composition	defect level below the conduction band (experimental) [eV]
Si (acceptor, substitutional, mean of 3 results, for Co)	0.41